Laboratory data

## LuGaCoO4 (R-3m, (1,1)-type)
Experimental results
unit cell: c = 25.2 Å

## Be (hex)
Experimental results
unit cell: a = 2.29 Å

## V0.5Ti0.45Ta0.05 (β, bcc)
Experimental results
unit cell: a = 3.152 Å

## CaTl4(P3O9)2
Experimental results
unit cell: a = 7.389 Å, c = 19.99 Å

## BaTi0.9Zr0.1O3 (ceramic, tetragonal)
Experimental results
unit cell: a = 3.999 Å, c = 4.027 Å

## MnSi (cubic)
Experimental results
unit cell: a = 4.56 Å

## NbCl5 (monoclinic)
Experimental results
unit cell: a = 18.3 Å, b = 17.98 Å, c = 5.888 Å

## PuP (Fm-3m)
Experimental results
unit cell: a = 5.651 Å

## Rb2CsTbF7 (cubic, (NH4)3ZrF7 type)
Experimental results
unit cell: a = 9.529 Å

## Th2S3 (orthorhombic)
Experimental results
unit cell: a = 10.99 Å, b = 10.85 Å, c = 3.96 Å

## Ca2(HPO4)(SO4)(H2O)4 (ardealite)
Experimental results
unit cell: a = 5.726 Å, b = 30.95 Å, c = 6.265 Å

## PbLa2Se4 (I-43d, Th3P4 type)
Experimental results
unit cell: a = 9.106 Å